In the laboratory, GdFe5 shows a Curie temperature of 455 K.

According to lab measurements, HoFe0.8Mn1.2 (Fd-3m, powder, C15 (MgCu2 type)) has a Curie temperature of 159 K.